## GaAs (n-type, with In, 300 K)
Experimental results
Schottky barrier for electrons: 0.82 eV

## Si ((111) face, flat-band barrier, vacuum-cleaved surface, with Ni)
Experimental results
Schottky barrier for electrons: 0.74 eV

## Si (n-type; average where reported values spread, with Ti, 300 K)
Experimental results
Schottky barrier for electrons: 0.6 eV

## SiC (P63mc, 4H, Si face, zero-field barrier, with Ti)
Experimental results
Schottky barrier for electrons: 1.1 eV

## Si (lightly doped n-type, with Co)
Experimental results
Schottky barrier for electrons: 0.62 eV

## Si ((100) face, n-type, epitaxial interface faceted on {111} planes, with NiSi2)
Experimental results
Schottky barrier for electrons: 0.65 eV

## GaAs (approximate, unannealed contact, with Ti)
Experimental results
Schottky barrier for electrons: 0.82 eV

## CdTe (n-type, chemically etched (Br in methanol) surface, approximate, with Ni)
Experimental results
Schottky barrier for electrons: 0.7 eV

## SiC (film, 4H, n-type epilayer, typical value, ideality factor above 1, with Ni, 298 K)
Experimental results
Schottky barrier for electrons: 1.3 eV

## ZnO ((0001) face, low-defect crystal, remote oxygen plasma, vacuum unbroken, with Au)
Experimental results
Schottky barrier for electrons: 1.2 eV

## Ge (cleaved surface, few samples, with Al)
Experimental results
Schottky barrier for electrons: 0.48 eV

## Si (with Au)
Experimental results
Schottky barrier for electrons: 0.82 eV

## Si (amorphous, film, hydrogenated a-Si:H, undoped; ideality factor 1.2, with Mo)
Experimental results
Schottky barrier for electrons: 0.77 eV

## Si ((111) face, intimate contact on vacuum-cleaved surface, with Au)
Experimental results
Schottky barrier for electrons: 0.82 eV

## SiC (P63mc, 6H, n-type, unannealed contact, with Co)
Experimental results
Schottky barrier for electrons: 1.1 eV

## InP (with Au)
Experimental results
Schottky barrier for electrons: 0.5 eV

## GaP (n-type, with Ni, 300 K)
Experimental results
Schottky barrier for electrons: 1.3 eV

## CdS (n-type, in hydrogen atmosphere, with Rh)
Experimental results
Schottky barrier for electrons: 0.75 eV

## GaSb (n-type; average where reported values spread, with Mg, 300 K)
Experimental results
Schottky barrier for electrons: 0.3 eV

## Si ((100) face, n-type, selenium monolayer-passivated surface, with Al)
Experimental results
Schottky barrier for electrons: 0.08 eV

## GaAs ((100) face, n-type, clean surface, with Ag)
Experimental results
Schottky barrier for electrons: 0.9 eV

## SiC (P63mc, 6H, n-type, unannealed contact, with Ti)
Experimental results
Schottky barrier for electrons: 0.73 eV

## CdS (vacuum-cleaved surface, with Ag, 298 K)
Experimental results
Schottky barrier for electrons: 0.56 eV

## ZnO (n-type, with Cu, 300 K)
Experimental results
Schottky barrier for electrons: 0.45 eV